Ti (273 K) was studied experimentally, and its heat capacity equals 24.5 J/(mol K). As measured, MoO2 (298 K) is found to have a heat capacity of 55.9 J/(mol K).